Laboratory data

| formula | diffusion prefactor D0 [cm²/s], experimental |
|---|---|
| Ge (Fd-3m, diamond, for Ge) | 7.8 |
| Ti (Im-3m, β (bcc), low-temperature range of non-Arrhenius data, for Ni, 1173 to 1523 K) | 0.0092 |
| Zr (β, for Cu, 1173 to 1290 K) | 0.1 |
| Cu2O (oxygen pressure 0.13 atm, for O, 1293 to 1393 K) | 0.00054 |